Values from experiment

KPb1.5ZnCu6O2(SeO3)2Cl10 (prewittite, directly measured) by measurement -> density 3.9 g/cm³
GeS2 by measurement -> density 2.942 g/cm³
FeS2 (pyrite) by measurement -> density 5.011 g/cm³
Pb2Ca7Si6O14(OH)10(SO4)2 (roeblingite, specific gravity) by measurement -> density 3.43 g/cm³
Gd2S3 (orthorhombic) by measurement -> density 6.15 g/cm³
Ba4Ge2PbSe8Br2 (orthorhombic, calculated from X-ray cell) by measurement -> density 5.223 g/cm³
RbPb2Cl5 (P21/c, monoclinic) by measurement -> density 5.041 g/cm³
NaLiSi2O5(H2O)2 (C2/c, silinaite) by measurement -> density 2.24 g/cm³